Laboratory data

Researchers measured ThTi2O6 (α, synthetic, flux method) and found that its unit cell is a = 10.808 Å, b = 8.58 Å, c = 5.196 Å.

When PrNi3.3Ga1.7 (HoNi2.6Ga2.4 type) is measured, the unit cell is a = 8.8 Å, c = 4.172 Å.

When Cu2Se (cubic) is measured, the unit cell is a = 5.852 Å.

When Ca2Al0.552Fe1.448O5 is measured, the unit cell is a = 5.381 Å, b = 14.613 Å, c = 5.591 Å.

When Lu2Fe3Si5 (P4/mnc, Sc2Fe3Si5 type) is measured, the unit cell is a = 10.342 Å, c = 5.385 Å.

When Na0.66Mg2.6Si4O10F2 (powder, synthetic fluorine hectorite) is measured, the unit cell is a = 5.24 Å, b = 9.08 Å.

Researchers measured CdTe (zincblende, 300 K) and found that its unit cell is a = 6.481 Å.

Researchers measured Mn3C (orthorhombic, Fe3C type) and found that its unit cell is a = 4.53 Å, b = 5.08 Å, c = 6.772 Å.

When Nb3Sn (Pm-3n, Cr3Si type) is measured, the unit cell is a = 5.291 Å.

Researchers measured MnDy2S4 (orthorhombic) and found that its unit cell is a = 12.61 Å, b = 12.72 Å, c = 3.77 Å.

When Al (powder, commercially pure) is measured, the unit cell is a = 4.049 Å.

Researchers measured Al4.75Si1.25O9.63 (mullite) and found that its unit cell is a = 7.581 Å, b = 7.686 Å, c = 2.882 Å.

Researchers measured Fe0.5Al0.5 (powder, bcc, mechanically alloyed, nanocrystalline, approximate value for all compositions, 298 K) and found that its unit cell is a = 2.91 Å.

Researchers measured TbRu3B2 (P6/mmm, hexagonal CeCo3B2 type) and found that its unit cell is c = 3.014 Å.

Researchers measured Fe2O3 (R-3c, hematite (α, corundum)) and found that its unit cell is a = 5.034 Å, c = 13.75 Å.

When ReO3 (Pm-3m, ReO3 type) is measured, the unit cell is a = 3.734 Å.

When Ir2MnGa (Fm-3m, L21, 298 K) is measured, the unit cell is a = 6.05 Å.

Researchers measured La0.60Sr0.40MnO3 (film, epitaxially strained on SrTiO3 (001)) and found that its unit cell is a = 3.91 Å, c = 3.84 Å.

Researchers measured Ca10(PO4)6(OH)2 (P63/m, hexagonal hydroxyapatite) and found that its unit cell is a = 9.43 Å, c = 6.891 Å.

Researchers measured FeOCl (FeOCl type, 300 K) and found that its unit cell is a = 3.773 Å, b = 7.91 Å, c = 3.303 Å.

Researchers measured Yb and found that its unit cell is a = 5.481 Å.

Researchers measured Zn2TiO4 (spinel, 298 K) and found that its unit cell is a = 8.469 Å.

Researchers measured TiC (298 K) and found that its unit cell is a = 4.318 Å.

Researchers measured TlInP2O7 (NaFeP2O7 (I) type) and found that its unit cell is a = 7.545 Å, b = 10.384 Å, c = 8.455 Å.